Values from experiment

Researchers measured CoSe2 (Pa-3, pyrite type, for Se-Se) and found that its bond length is 2.49 Å.

Researchers measured BaMg2Sb2 (P-3m1, Al2CaSi2 type, for Mg-Sb) and found that its bond length is 2.89 Å.

When MnF3 (C2/c, powder, monoclinic, VF3 type, middle of three pairs in distorted octahedron, for Mn-F, 291 K) is measured, the bond length is 1.91 Å.

Researchers measured CuMnO2 (crednerite, shortest of several Mn-O distances, for Mn-O) and found that its bond length is 1.92 Å.